Values from experiment

- La0.225Y0.135Ca0.64MnO3 (300 K): unit cell (experimental) a = 5.353 Å, b = 5.37 Å, c = 7.563 Å
- BaTi2O5 (floating-zone grown): unit cell (experimental) a = 16.909 Å, b = 3.937 Å, c = 9.419 Å
- Mn (A12, 293 K): unit cell (experimental) a = 8.89 Å
- CrYb2S4 (orthorhombic, cell with halved c): unit cell (experimental) a = 12.41 Å, b = 12.41 Å, c = 3.72 Å
- K4Ni(NO2)6 (R-3): unit cell (experimental) a = 7.63 Å, c = 22.42 Å
- SnS2 (P-3m1, 2H): unit cell (experimental) a = 3.638 Å
- Fe (Fm-3m, γ (A1), 1370 K): unit cell (experimental) a = 3.63 Å
- UPb3 (Pm-3m, powder, L12): unit cell (experimental) a = 4.792 Å
- LaCo3Ga2 (HoNi2.6Ga2.4 type): unit cell (experimental) a = 8.892 Å, c = 4.176 Å
- In3Mg (Pm-3m, L1_2 (AuCu3 type)): unit cell (experimental) a = 4.6 Å
- Sn24P19.3Br3.14I4.86 (Pm-3n, type-I clathrate): unit cell (experimental) a = 10.914 Å
- SnSe (film): unit cell (experimental) a = 11.47 Å, b = 4.152 Å, c = 4.439 Å